Values from experiment

compound, source, Young's modulus [GPa]
"CrN (film, fcc)", measured, 231
Bi6Cu2Se3.6Cl0.4O6 (polycrystal), measured, 50.2
"MgAl2O4 (Fd-3m, ceramic, spinel, sintered at 1500 C, about 94% dense, 298 K)", measured, 224
"Cr0.80Al0.20N (film, magnetron sputtered coating, Poisson's ratio 0.25 assumed)", measured, 344
"MgO (Fm-3m, rock-salt)", measured, 300
Ta2AlC, measured, 292
Zn (298 K), measured, 100
"Cu (polycrystal, hard-drawn wire)", measured, 116